Measured properties

TiN1.4 (film, approximate, overstoichiometric sputtered film) was studied experimentally, and its resistivity equals 150 μΩ cm. MgZn (polycrystal, electrical conductivity, deformed sample, 193 K) was studied experimentally, and its resistivity equals 25.641 μΩ cm. As measured, V (bcc) is found to have a resistivity of 19 μΩ cm. As measured, Al (293 K) is found to have a resistivity of 2.95 μΩ cm.